Experimental results

Experiment gives GaP (deep acceptor, for Co) a defect level above the valence band of 0.41 eV.
Experiments find that GaN (acceptor, (0/-1) transition, C on N site, MOCVD p-type, for C) has a defect level above the valence band of 0.88 eV.
Experiment gives Ge (double acceptor, first ionization, for Cd) a defect level above the valence band of 0.06 eV.
Experiments find that Si (for Co) has a defect level above the valence band of 0.39 eV.
Experiments find that Si (acceptor, substitutional, for Ga) has a defect level above the valence band of 0.073 eV.
Experiments find that Si (for Ag) has a defect level above the valence band of 0.33 eV.
Experiments find that GaAs (double donor, plastically deformed, for As antisite on Ga site, 6 K) has a defect level above the valence band of 0.52 eV.
Experiment gives InP (single acceptor (0/-), for Mn) a defect level above the valence band of 0.2 eV.
Experiment gives Ge (double acceptor, first ionization, for Cr) a defect level above the valence band of 0.07 eV.
Experiments find that GaP (acceptor, high-resistivity Cu-doped n-GaP, for Cu) has a defect level above the valence band of 0.68 eV.
Experiment gives GaAs (acceptor, approximate, for Cd) a defect level above the valence band of 0.03 eV.
Experiments find that Si (acceptor, optical ionisation energy, about 1e16 dopants per cm3, for Ga, 4.2 K) has a defect level above the valence band of 0.071 eV.
Experiments find that Si (charge state +, for C interstitial) has a defect level above the valence band of 0.3 eV.
Experiment gives Si (ion-implanted impurity, for V) a defect level above the valence band of 0.4 eV.
Experiments find that GaAs (acceptor, Mn on group III site, for Mn) has a defect level above the valence band of 0.11 eV.
Experiments find that Si (hole trap, irradiated and annealed, for Fe-divacancy complex) has a defect level above the valence band of 0.29 eV.